Values from experiment

As measured, HgBr2 is found to have a melting point of 509.15 K.
As measured, PbO (yellow) is found to have a melting point of 1158 K.
As measured, Cu2GeTe3 (melting or peritectic decomposition) is found to have a melting point of 777 K.
Mg was studied experimentally, and its melting point equals 920 K.
As measured, Ga2S3 (P63mc, β, hexagonal) is found to have a melting point of 1398 K.
As measured, TiBr4 (I (cubic)) is found to have a melting point of 312.3 K.
As measured, Si(OCN)4 (cyanate isomer) is found to have a melting point of 307.6 K.
As measured, H2 (solid, triple point, 0.0704 bar) is found to have a melting point of 13.803 K.